{"formula": "Tb (approximate)", "source": "experimental", "Néel temperature [K]": 233}
{"formula": "Fe2O3 (hematite, tabulated as Curie temperature)", "source": "experimental", "Néel temperature [K]": 948}